Si (slow component, for Au, 973 to 1573 K) by measurement -> diffusion prefactor D0 0.00275 cm²/s
Zn (P63/mmc, hcp, for Zn) by measurement -> diffusion prefactor D0 0.18 cm²/s
InSb (approximate, for Ag) by measurement -> diffusion prefactor D0 1e-07 cm²/s
Ti (polycrystal, β, lower-energy term of two, for Ti, 1173 to 1813 K) by measurement -> diffusion prefactor D0 0.000358 cm²/s
Tl (hcp, self-diffusion, for Tl, in the basal plane) by measurement -> diffusion prefactor D0 0.4 cm²/s
Fe (Im-3m, α (bcc), for N) by measurement -> diffusion prefactor D0 0.003 cm²/s
Ti (Im-3m, bcc, commercial Ti, purity 99.6%, Fe-59 tracer, for Fe, 1238 to 1557 K) by measurement -> diffusion prefactor D0 0.0123 cm²/s
Yb (polycrystal, γ, for Yb, 1031 to 1083 K) by measurement -> diffusion prefactor D0 0.12 cm²/s
Al0.9995Si0.0005 (chemical interdiffusion, for Si, 723 to 873 K) by measurement -> diffusion prefactor D0 0.48 cm²/s
Zr0.951Nb0.049 (for Zr, 1173 to 1473 K) by measurement -> diffusion prefactor D0 0.0003 cm²/s
CdS (for Zn, 993 to 1273 K) by measurement -> diffusion prefactor D0 1.3e-09 cm²/s
Mg (for Ce, 823 to 871 K) by measurement -> diffusion prefactor D0 450 cm²/s
Ag (for Ag) by measurement -> diffusion prefactor D0 0.99 cm²/s
Al2O3 (polycrystal, for Na, 1473 to 2023 K) by measurement -> diffusion prefactor D0 0.02 cm²/s
Cu (for Sn, 1073 K) by measurement -> diffusion prefactor D0 1.13 cm²/s
V (polycrystal, for P, 1473 to 1723 K) by measurement -> diffusion prefactor D0 0.0245 cm²/s
Cu (for H, 720 to 1200 K) by measurement -> diffusion prefactor D0 0.01131 cm²/s
Ni0.866Pd0.134 (chemical interdiffusion, for Ni, 900 to 1200 K) by measurement -> diffusion prefactor D0 0.11 cm²/s
CoSi2 (for Co) by measurement -> diffusion prefactor D0 0.21 cm²/s
Al0.999Mg0.001 (interdiffusion, for Mg, 668 to 808 K) by measurement -> diffusion prefactor D0 0.083 cm²/s
Ti0.7U0.3 (γ, interdiffusion, for Ti, 1223 to 1348 K) by measurement -> diffusion prefactor D0 0.0026 cm²/s
Si (interstitial, for Au, 573 to 1373 K) by measurement -> diffusion prefactor D0 0.00024 cm²/s
Tl0.996Bi0.004 (α, for Bi, 453 to 473 K) by measurement -> diffusion prefactor D0 1.7 cm²/s
Nb0.98U0.02 (interdiffusion, for Nb-U, 1773 to 1923 K) by measurement -> diffusion prefactor D0 2.8e+07 cm²/s